Bi2WO6 | experimental | spontaneous polarisation 42 μC/cm²